compound, source, Knoop hardness [kgf/mm²]
TlBr, measured, 11.9
"Al2O3 (R-3c, corundum, load 0.1 kgf)", measured, 2080
TiN (cubic), measured, 2100
"Al2O3 (sapphire, 1000 g load, 60° orientation to optic axis, 298 K)", measured, 2000
TiO2 (500 g load), measured, 879
"Al2O3 (R-3c, corundum, Verneuil, indenter axis perpendicular to c, before thermal treatment, in the basal plane)", measured, 2280
MgO (600 g load), measured, 692
"C (diamond, natural)", measured, 7000